CeSi2 (tetragonal, theoretical density) | experimental | density 5.5 g/cm³
Pb5(AsO4)3Cl (mimetite, from specific gravity) | experimental | density 7.2 g/cm³
Al2SiO5 (andalusite) | experimental | density 3.1 g/cm³
W (Pm-3n, β-W (A15), X-ray density from lattice constant) | experimental | density 19 g/cm³
Cd4GeSe6 (monoclinic, directly measured density) | experimental | density 5.6 g/cm³
CsNO3 (hexagonal) | experimental | density 3.7 g/cm³
BaCO3 (witherite, specific gravity of mineral) | experimental | density 4.3 g/cm³
Ti2S3 (R-3m, X-ray density) | experimental | density 3.6 g/cm³
PbS (galena, average for the mineral) | experimental | density 7.5 g/cm³
Hg3Se2Br2 (orthorhombic, calculated from lattice parameters) | experimental | density 7.6 g/cm³
CsI (Tl-doped scintillator) | experimental | density 4.5 g/cm³
Al2(PO4)(OH)3(H2O) (senegalite, orthorhombic) | experimental | density 2.6 g/cm³
Cs2GeF6 (298 K) | experimental | density 4.1 g/cm³
SmBr3(H2O)6 (295 K) | experimental | density 3 g/cm³
BeAl2O4 (chrysoberyl, natural gem, typical specific gravity) | experimental | density 3.7 g/cm³
Li2B10O16(H2O)8 | experimental | density 1.7 g/cm³